Values from experiment

| composition | defect level above the valence band [meV], lab-measured |
|---|---|
| Si (acceptor, for Al) | 68 |
| Ge (for Fe, 30 to 400 K) | 350 |